Measured properties

Measurements on AgCl (at 589 nm) yield a refractive index of 2.067.
Measurements on CeAl3(PO4)2(OH)6 (at 589 nm, florencite, natural mineral, South West Africa, along c) yield a refractive index of 1.705.
By experiment, one obtains for H2Be2Ca3(PO4)4(H2O)4 (at 589 nm, middle principal value) a refractive index of 1.566.
By experiment, one obtains for As2S3 (at 671 nm, orpiment, Li line, greatest principal value) a refractive index of 3.02.
Measurements on Ta2O5 (film, at 400 nm, ion-assisted, 500 eV O2+, maximum versus current density) yield a refractive index of 2.25.
Measurements on PbSO4 (at 589 nm, orthorhombic, least principal value) yield a refractive index of 1.878.
By experiment, one obtains for Na2Sr3Zr(CO3)6(H2O)3 (P1, at 589 nm, weloganite, middle principal value) a refractive index of 1.646.
Measurements on MgCl2(H2O)6 (at 589 nm, middle principal value) yield a refractive index of 1.507.
Measurements on Mg6(OH)8Si4O10 (at 589 nm, chrysotile, greatest principal value) yield a refractive index of 1.555.
Measurements on Ba2NaNb5O15 (at 532.1 nm, point group mm2, least principal value) yield a refractive index of 2.2502.
Measurements on CaMn(HAsO4)2(H2O)2 (at 589 nm, greatest principal value) yield a refractive index of 1.642.
By experiment, one obtains for Ge (at 632 nm, 298 K) a refractive index of 5.5.